Some typical values of the band gap are 0 eV for LaSi10 and 4.5 eV for lanthanum stannate (La2Sn2O7).